Experimental results

- Ca9Y(P0.2V0.8O4)7 (R3c, powder, whitlockite-type): ferroelectric Curie temperature (experimental) 1123 K
- KTa0.65Nb0.35O3: ferroelectric Curie temperature (experimental) 280 K
- Na2Pb2La2W2Ti4V4O30 (ceramic, diffuse transition): ferroelectric Curie temperature (experimental) 393 K
- SrTiO3 (18O-exchanged (>97% 18O), approximate; normal 16O crystal stays paraelectric): ferroelectric Curie temperature (experimental) 24 K
- Te(OH)6(NH4H2PO4)2(NH4)2HPO4: ferroelectric Curie temperature (experimental) 317.3 K
- BaTiO3 (perovskite, approximate): ferroelectric Curie temperature (experimental) 401 K
- KTiOAsO4 (along c): ferroelectric Curie temperature (experimental) 1149 K
- GeTe (R3m, rhombohedral, approximate; transition to rock salt structure): ferroelectric Curie temperature (experimental) 705 K
- Pb4LiFeW2O12 (ceramic): ferroelectric Curie temperature (experimental) 203 K
- PbSc0.5Ta0.5O3 (B-site order degree S = 0.85): ferroelectric Curie temperature (experimental) 297 K
- Sr3Fe2F12: ferroelectric Curie temperature (experimental) 700 K
- BaTiO3: ferroelectric Curie temperature (experimental) 381 K
- Ba5HoTi3V7O30 (polycrystal, at 1 MHz): ferroelectric Curie temperature (experimental) 498 K
- Sn2P2S6 (ferroelectric): ferroelectric Curie temperature (experimental) 337 K
- K4Ru(CN)6(H2O)3: ferroelectric Curie temperature (experimental) 258.7 K
- K3Li2Nb5O15 (tungsten bronze): ferroelectric Curie temperature (experimental) 693 K
- BaZr0.08Ti0.92O3 (ceramic, perovskite, broad dielectric maximum): ferroelectric Curie temperature (experimental) 331 K
- K2SeO4 (improper, incommensurate to commensurate lock-in transition): ferroelectric Curie temperature (experimental) 93 K
- BiFeO3 (rhombohedrally distorted perovskite): ferroelectric Curie temperature (experimental) 1143 K
- CsH2PO4: ferroelectric Curie temperature (experimental) 152 K
- RbFe(MoO4)2 (P-3m1, spin-spiral induced ferroelectricity): ferroelectric Curie temperature (experimental) 3.8 K
- Ni3B7O13Cl: ferroelectric Curie temperature (experimental) 610 K
- GeTe (approximate; trigonal to cubic NaCl structure): ferroelectric Curie temperature (experimental) 670 K
- Eu2(MoO4)3 (orthorhombic): ferroelectric Curie temperature (experimental) 434 K
- NH4HSO4 (upper Curie point; ferroelectric only down to 154 K): ferroelectric Curie temperature (experimental) 270 K
- BiMnO3 (perovskite): ferroelectric Curie temperature (experimental) 760 K
- PbYb0.25Nb0.25Ti0.5O3 (perovskite, morphotropic phase boundary composition): ferroelectric Curie temperature (experimental) 633 K